Values from experiment

compound	thermal conductivity (measured) [W/(m K)]
Si (film, polysilicon, CMOS gate layer, 300 K)	22
MgAl2O4 (ceramic, spinel, 1273 K)	6
Nb (473 K)	56
Mg2SiO4 (Pnma, forsterite, Cr4+-doped laser crystal)	8
TiN (δ, 293 K)	19
Y2O3 (doped with 1 mol% Nd, 290 K)	14
Cu0.71Zn0.29 (373 K)	104
Si (673 K)	54
Na2SO4(H2O)10	0.54
Sn (average over an unstated temperature range, not a room-temperature value)	75
Cu (RRR 3000, smoothed fit to measured data, 300 K)	402
Si3N4 (ceramic, β, reaction-bonded, post-sintered 1900 °C 6 h, Y2O3/MgSiN2 additives, no Al, 298 K)	92